{"formula": "CeO2 (Fm-3m, fluorite, to cotunnite PbCl2-type, approximate onset, sluggish, complete near 50 GPa)", "source": "measured", "transition pressure [GPa]": 30}
{"formula": "NH4HSO4 (I, to II, 313 K)", "source": "measured", "transition pressure [GPa]": 0.12}
{"formula": "CuInSe2 (chalcopyrite, to disordered NaCl structure, 300 K)", "source": "measured", "transition pressure [GPa]": 8}
{"formula": "Hg (mC6, to hP2 (hcp, Mg type), 298 K)", "source": "measured", "transition pressure [GPa]": 37}
{"formula": "Bi (I (rhombohedral), to phase II (monoclinic), 300 K)", "source": "measured", "transition pressure [GPa]": 2.6}
{"formula": "Li3N (α, to β phase, hexagonal LiN network)", "source": "measured", "transition pressure [GPa]": 0.5}
{"formula": "Bi (III, to high-pressure phase labelled IV, from resistance change)", "source": "measured", "transition pressure [GPa]": 7.7}
{"formula": "YbTe (isostructural (isomorphic) transition)", "source": "measured", "transition pressure [GPa]": 15}